According to lab measurements, C (powder, uncoated graphitized carbon, low coverage, for n-propylbenzene, 373 to 423 K) has a heat of adsorption of 14 kcal/mol. According to lab measurements, Pt ((110) face, most strongly bound state, for CO, 333 K) has a heat of adsorption of 31 kcal/mol. According to lab measurements, Fe ((100) face, initial heat, low coverage, for N2) has a heat of adsorption of 53 kcal/mol. In the laboratory, Ag ((111) face, isosteric, low-coverage limit, measured over 77-123 K, for CO) shows a heat of adsorption of 6.4 kcal/mol. In the laboratory, ZnO (chemisorption, low coverage, surface pre-oxidized in oxygen, for CO, 298 K) shows a heat of adsorption of 18 kcal/mol. According to lab measurements, W (atomically clean surface, for N) has a heat of adsorption of 155 kcal/mol. According to lab measurements, C (powder, graphite, graphitized carbon black, zero coverage, for C6H6) has a heat of adsorption of 10 kcal/mol. According to lab measurements, Pd ((111) face, M-H bond energy, relative to free H atoms, derived from H2 desorption energy, for H) has a heat of adsorption of 62 kcal/mol. According to lab measurements, C ((0001) face, graphite, submonolayer, 2D gas-solid condensation below 100 K, for Xe) has a heat of adsorption of 5.5 kcal/mol. In the laboratory, Pd ((100) face, zero-coverage limit, for CO) shows a heat of adsorption of 38 kcal/mol. According to lab measurements, MnCl2 (zero surface coverage, for n-pentane, 343 to 368 K) has a heat of adsorption of 5.6 kcal/mol. In the laboratory, W (low coverage, approximate value, for H2) shows a heat of adsorption of 40 kcal/mol.